Values from experiment

According to lab measurements, Fe2O3 (powder, maghemite (gamma), maximum-probability field of distribution, A and B sites unresolved, Al-free sample, for Fe, 80 K) has a hyperfine field of 525 kOe.
According to lab measurements, Fe0.918C0.082 (martensite, Fe with third-nearest-neighbour C, unaged martensite, for Fe) has a hyperfine field of 364 kOe.
According to lab measurements, Fe0.7Co0.3Si (ferromagnetic phase, approximate value, for Co) has a hyperfine field of 9 kOe.
According to lab measurements, Co0.1Fe0.9Cr2S4 (Fd-3m, cubic spinel, tetrahedral 8a site, for Fe, 12 K) has a hyperfine field of 173 kOe.
According to lab measurements, Nd2Fe17N2.6 (18h site, 12-fold magnetic subgroup, for Fe, 85 K) has a hyperfine field of 328 kOe.
In the laboratory, Au4Mn (for Au) shows a hyperfine field of 847 kOe.
According to lab measurements, PrFeO3 (distorted perovskite, extrapolated to 0 K, for Fe, 0 K) has a hyperfine field of 559 kOe.
In the laboratory, N2H6FeF5 (for Fe) shows a hyperfine field of 430 kOe.
According to lab measurements, Ce0.99La0.01RhIn5 (In(1) site, zero applied field, antiferromagnetically ordered state, for In) has a hyperfine field of 1.48 kOe.